Measured properties

composition	Curie temperature (experimental) [K]
RbMg0.40Co0.60F3 (approximate)	25